composition & method & unit cell \\
\hline
FeAsS (arsenopyrite) & experiment & a = 5.761 Å, b = 5.684 Å, c = 5.767 Å \\
SnS2 (vapor transport, 5% excess sulfur) & experiment & a = 3.652 Å, c = 5.902 Å \\
MnO (NaCl type, rhombohedrally distorted) & experiment & a = 4.45 Å \\
Ti3AlCN (polycrystal, hexagonal) & experiment & a = 3.044 Å, c = 18.414 Å \\
LiPuF5 (I41/a) & experiment & a = 14.65 Å \\
Ho3Ga5O12 (Ia-3d, garnet) & experiment & a = 12.29 Å \\
Cu0.1005Mn0.8995 (fcc, 437 K) & experiment & a = 3.717 Å \\
MgCa4Al4(PO4)6(OH)4(H2O)12 (montgomeryite, monoclinic) & experiment & b = 24.121 Å \\
H2O (ice V, high-pressure phase held at 1 atm, 98 K) & experiment & a = 9.22 Å, b = 7.54 Å, c = 10.35 Å \\
Mg2GeS4 (orthorhombic) & experiment & a = 12.773 Å \\
Ca3SiO5 (T1 (triclinic), pseudo-hexagonal subcell of triclinic superstructure, alpha 89.85, beta 90.41, gamma 118.90 deg) & experiment & a = 7.15 Å, b = 7.11 Å, c = 25.14 Å \\
Nb2O5 (hexagonal) & experiment & a = 3.607 Å, c = 3.925 Å \\
Li0.6TiS2 & experiment & c = 6.16 Å \\
NH4N3 (orthorhombic, 298 K) & experiment & a = 8.93 Å, b = 8.64 Å \\
Li10GeP2S12 (tetragonal) & experiment & a = 8.718 Å \\
Tc (cph) & experiment & a = 2.74 Å \\
Zn2TiO4 (α, tetragonally distorted spinel, pseudocubic spinel cell) & experiment & a = 8.494 Å, c = 8.415 Å \\
CuNdO2 (R-3m, delafossite) & experiment & a = 3.712 Å, c = 17.085 Å \\
Cs8Sn44 (clathrate type I, 298 K) & experiment & a = 12.106 Å \\
C60 (cubic, approximate value) & experiment & a = 14 Å \\
Co (Fm-3m, β (fcc, A1), 973 K) & experiment & a = 3.558 Å \\
CuCo2S4 (Fd-3m, spinel (H1_1)) & experiment & a = 9.48 Å \\
CsIO4 (orthorhombic) & experiment & a = 5.84 Å, b = 6.01 Å, c = 14.36 Å \\
BaWO4 (I41/a, powder, scheelite, 623 K) & experiment & a = 5.623 Å, c = 12.814 Å \\